Reported measurements

formula & method & unit cell \\
\hline
Cd (hexagonal) & experiment & a = 2.985 Å, c = 5.621 Å \\
LaCrO3 (orthorhombic) & experiment & a = 5.477 Å \\
W2N (β (hexagonal)) & experiment & a = 2.89 Å, c = 22.85 Å \\
NdFe0.67Ge1.33 (P6/mmm, AlB2 type) & experiment & a = 4.174 Å, c = 4.163 Å \\